formula & method & unit cell \\
\hline
Sc (P63/mmc, β, A3) & experiment & a = 3.315 Å, c = 5.278 Å \\
Lu5Pd4Ge8 (Tm5Pd4Ge8 type) & experiment & a = 5.73 Å, b = 13.7 Å, c = 8.34 Å \\
Na2O (Fm-3m, antifluorite) & experiment & a = 5.561 Å \\
Mn (β, cubic) & experiment & a = 6.3 Å \\
LiNO3(H2O)3 & experiment & a = 6.803 Å, b = 12.718 Å, c = 6.002 Å \\
Na2UO4 (orthorhombic) & experiment & a = 5.97 Å, b = 11.68 Å, c = 5.795 Å \\
Y2Co7B3 (P6/mmm, 298 K) & experiment & c = 12.899 Å \\
ScAlZn3O6 (R-3m, (1,3)-type) & experiment & a = 3.242 Å, c = 41.12 Å \\